Experimental results

According to lab measurements, C8K (for K-C) has a bond length of 3.07 Å.

In the laboratory, K2NaFeF6 (Fm-3m, powder, elpasolite, for K-F) shows a bond length of 2.948 Å.

According to lab measurements, Cu6O8InCl (Fm-3m, powder, for In-O) has a bond length of 2.24 Å.

According to lab measurements, Cu0.85V2O5 (Cm, ε, monoclinic, shortest bond at V1 site, for V-O) has a bond length of 1.62 Å.

According to lab measurements, Rb2Cu(SO4)2(H2O)6 (Tutton salt, Cu-O(7), intermediate bond, for Cu-O, 298 K) has a bond length of 2.031 Å.

According to lab measurements, Sc2O3 (for Sc-O) has a bond length of 2.09 Å.

According to lab measurements, La0.7Sr0.3Mn0.9Cr0.1O3 (R-3c, for Mn-O, 298 K) has a bond length of 1.9507 Å.

According to lab measurements, Cs2Mo12Se14 (R-3, within Mo(2) triangle, for Mo-Mo) has a bond length of 2.682 Å.

In the laboratory, MnF4 (shortest (terminal) of three M-X distances in the MX6 octahedron, for Mn-F) shows a bond length of 1.7 Å.

In the laboratory, Ag2CrO4 (one of three distinct distances, for Cr-O) shows a bond length of 1.69 Å.

In the laboratory, Pd9Ag2Bi2S4 (I4/mmm, thalhammerite, synthetic, average tetragonal substructure, for Pd-Bi, 293 K) shows a bond length of 2.808 Å.

In the laboratory, Na2MoO4(H2O)2 (Pbca, for Mo-O) shows a bond length of 1.767 Å.